Reported measurements

Task: give the experimental result for Al (polycrystal, for Pr, 793 to 903 K).
Answer: diffusion prefactor D0 3.38e-07 cm²/s

Q: What diffusion prefactor D0 has been measured for Al0.99Ag0.01 (chemical interdiffusion coefficient, for Ag, 773 to 868 K)?
A: 0.3 cm²/s.

Q: What diffusion prefactor D0 has been measured for Fe0.841Cr0.159 (for Cr)?
A: 2 cm²/s.

Q: What diffusion prefactor D0 has been measured for Ge (for Ga, 873 to 1123 K)?
A: 40 cm²/s.

Task: give the experimental result for Ge (for Ag).
Answer: diffusion prefactor D0 0.044 cm²/s

Q: What diffusion prefactor D0 has been measured for Si (with Q = 4.77 eV, for Si)?
A: 1800 cm²/s.

Q: What diffusion prefactor D0 has been measured for Zn (self-diffusion, for Zn)?
A: 0.13 cm²/s.

Task: give the experimental result for MgO (doped with 2.65% Fe, for Mg).
Answer: diffusion prefactor D0 50600 cm²/s

Q: What diffusion prefactor D0 has been measured for Ti (polycrystal, β, first of two Arrhenius terms, for P, 1223 to 1873 K)?
A: 0.00362 cm²/s.

Q: What diffusion prefactor D0 has been measured for MgO (extrinsic, below about 2170 K; break not reproduced in later work, for Mg)?
A: 7.48e-06 cm²/s.

Task: give the experimental result for Fe (γ, for Ni, 1223 to 1673 K).
Answer: diffusion prefactor D0 0.016 cm²/s

Q: What diffusion prefactor D0 has been measured for NaF (for F, 873 to 1063 K)?
A: 61 cm²/s.

Q: What diffusion prefactor D0 has been measured for Cr (for V, 1595 to 2041 K)?
A: 380 cm²/s.

Task: give the experimental result for Tl (polycrystal, β, for Au, 503 to 583 K).
Answer: diffusion prefactor D0 0.00052 cm²/s

Q: What diffusion prefactor D0 has been measured for Au (for H, 280 to 330 K)?
A: 0.00047 cm²/s.

Q: What diffusion prefactor D0 has been measured for Ag (for Zn, 1058 to 1168 K)?
A: 0.532 cm²/s.

Q: What diffusion prefactor D0 has been measured for Nb (combined data from several sources, for O, 296 to 1823 K)?
A: 0.00586 cm²/s.

Task: give the experimental result for ZnS (F-43m, zincblende, 0.5 atm S2, slightly disordered zincblende, for S, 1013 to 1373 K).
Answer: diffusion prefactor D0 8e-05 cm²/s

Q: What diffusion prefactor D0 has been measured for Fe (Im-3m, α, bcc, ferromagnetic range, for V)?
A: 0.61 cm²/s.

Q: What diffusion prefactor D0 has been measured for Si (for Bi, 1373 to 1623 K)?
A: 1036 cm²/s.

Q: What diffusion prefactor D0 has been measured for Cu2S (α, for Ag)?
A: 0.00038 cm²/s.

Task: give the experimental result for Zn (for Ag, in the basal plane, 593 to 688 K).
Answer: diffusion prefactor D0 0.45 cm²/s

Q: What diffusion prefactor D0 has been measured for KCl (for Hg, 722 to 832 K)?
A: 8.2e-05 cm²/s.

Task: give the experimental result for Nb (interstitial impurity, for C).
Answer: diffusion prefactor D0 0.004 cm²/s

Task: give the experimental result for Ge (for Li, 773 to 1073 K).
Answer: diffusion prefactor D0 0.0091 cm²/s

Task: give the experimental result for GeO2 (amorphous, vitreous, for He).
Answer: diffusion prefactor D0 6.1e-06 cm²/s

Task: give the experimental result for Zn (P63/mmc, hcp, for Zn, in the basal plane, 513 to 683 K).
Answer: diffusion prefactor D0 0.58 cm²/s

Q: What diffusion prefactor D0 has been measured for Ge (interstitial solute, for Au)?
A: 3.5e-06 cm²/s.

Task: give the experimental result for Fe (Fm-3m, γ, for H, 1203 to 1393 K).
Answer: diffusion prefactor D0 0.00663 cm²/s

Q: What diffusion prefactor D0 has been measured for Ti (β, high-temperature term of two-exponential fit, for Ti, 1173 to 1813 K)?
A: 1.09 cm²/s.

Task: give the experimental result for CsCl (pure and Ba2+ doped, for Cl, 633 to 733 K).
Answer: diffusion prefactor D0 1.64 cm²/s

Task: give the experimental result for Fe71.4Co28.6 (polycrystal, fcc, for Co, 1333 to 1583 K).
Answer: diffusion prefactor D0 0.0336 cm²/s